Laboratory data

In the laboratory, CaSmTh(AsO4)3 (I41/amd, xenotime-related) shows a density of 5.63 g/cm³. According to lab measurements, Mn3Al2(SiO4)3 (Ia-3d, spessartine, specific gravity) has a density of 4.2 g/cm³. In the laboratory, H2O (hexagonal ice, X-ray density, 250 K) shows a density of 0.921 g/cm³. According to lab measurements, NH4ClO4 (Pnma, orthorhombic, H0_2) has a density of 1.95 g/cm³.